Reported measurements

| compound | thermal conductivity [W/(cm K)], experimental |
|---|---|
| Cr (1300 K) | 0.67 |
| TiO2 (P42/mnm, rutile, along a, 98 K) | 0.142 |
| Fe (500 K) | 0.613 |
| C (polycrystal, graphite, pyrographite, oriented crystallites, along c) | 0.025 |
| Ni (Fm-3m, fcc, 300 K) | 0.91 |
| C (Fd-3m, diamond, type I, unirradiated, 450 K) | 5.9 |
| InP (F-43m, zincblende, n-type, 7e15 to 2e17 cm-3, macrocrystalline, 300 K) | 0.67 |
| Y3Al5O12 (garnet, Nd-doped, 100 K) | 0.58 |
| LaS (Fm-3m, ceramic, NaCl type, pressed and sintered powder, 453 K) | 0.3 |
| BeO (ceramic, sintered, bulk density 2.8 g/cm3, 573 K) | 0.838 |
| Al2O3 (R-3c, ceramic, α, 99.9% pure, grain size 1-6 um, density 3.96 g/cm3, 673 K) | 0.13 |
| NaCl (289 K) | 0.0618 |
| AlN (P63mc, wurtzite, 300 K) | 2.5 |
| Ag (low-temperature maximum of pure metal, 7 K) | 193 |
| Au (99.999+% pure, 100 K) | 3.45 |
| Cu (maximum over temperature) | 100 |